Laboratory data

composition, source, Curie-Weiss temperature [K]
"Gd (paramagnetic Curie temperature, extrapolated from above Tc)", measured, 302.5
K2Cu0.132Mg0.868(SO4)2(H2O)6 (from measurements below 1 K), measured, 0.0048
GdPdIn (Fe2P type), measured, 103
NiCl2, measured, 67
"MnCr2S4 (Fd-3m, spinel, Curie-Weiss fit above about 350 K)", measured, -27
"GdNiGe (Pnma, TiNiSi type)", measured, -10
(V0.5Ti0.5)5S6 (Curie-Weiss fit with temperature-independent term), measured, 20
TcCl4 (crude Curie-Weiss fit to three higher-temperature points), measured, -57